Reported measurements

As measured, Cd (294 K) is found to have a density of 8.647 g/cm³.
As measured, Ni2MnGa is found to have a density of 8.13 g/cm³.
NaCa5H4(AsO4)5(H2O)4 (mcnearite, from X-ray cell) was studied experimentally, and its density equals 2.85 g/cm³.
SnSe was studied experimentally, and its density equals 6.13 g/cm³.